Laboratory data

Experiment gives SnSO4 (orthorhombic) a unit cell of c = 7.115 Å.
Experiment gives GdFe9.5V2.5 (I4/mmm, ThMn12 type) a unit cell of a = 8.518 Å, c = 4.776 Å.
Experiment gives Mo4O11 (orthorhombic) a unit cell of a = 24.4 Å, b = 5.45 Å, c = 6.723 Å.
Experiment gives Ba(Pb0.8Tl0.2)3 (P63/mmc, powder) a unit cell of a = 7.342 Å, c = 39.45 Å.
Experiment gives BaZnF4 a unit cell of a = 5.841 Å, b = 14.563 Å, c = 4.206 Å.
Experiment gives TbIn3S6 (orthorhombic) a unit cell of a = 3.93 Å, b = 11.7 Å, c = 21.15 Å.
Experiments find that Fe2O3 (R-3c, hematite) has a unit cell of a = 5.04 Å, c = 13.76 Å.
Experiment gives Co0.05Mg0.95Al2O4 (Fd-3m, spinel, quenched from 1073 K) a unit cell of a = 8.084 Å.